{"formula": "Y (along c)", "source": "experimental", "resistivity [μΩ cm]": 34.6}
{"formula": "Tb (P63/mmc, α, hcp, in the basal plane, 298 K)", "source": "experimental", "resistivity [μΩ cm]": 123}
{"formula": "Na (300 K)", "source": "experimental", "resistivity [μΩ cm]": 4.93}
{"formula": "Gd (ideal, residual resistivity subtracted, 295 K)", "source": "experimental", "resistivity [μΩ cm]": 134.1}
{"formula": "Re (P63/mmc, hcp, 298 K)", "source": "experimental", "resistivity [μΩ cm]": 17.9}
{"formula": "CeS (293 K)", "source": "experimental", "resistivity [μΩ cm]": 170}
{"formula": "CoSi (bulk material, depends strongly on preparation)", "source": "experimental", "resistivity [μΩ cm]": 139}
{"formula": "Sn (interpolated between 293 and 313 K, 300 K)", "source": "experimental", "resistivity [μΩ cm]": 13.194}
{"formula": "Al (polycrystal, 99.992% Al sheet, H111 temper)", "source": "experimental", "resistivity [μΩ cm]": 2.68}
{"formula": "Cd (hexagonal, in the basal plane, 273 K)", "source": "experimental", "resistivity [μΩ cm]": 6.35}
{"formula": "Al0.989Mg0.011 (polycrystal, 99 wt% Al, 300 K)", "source": "experimental", "resistivity [μΩ cm]": 3.26}
{"formula": "Zn (hcp, along c, 293 K)", "source": "experimental", "resistivity [μΩ cm]": 6.16}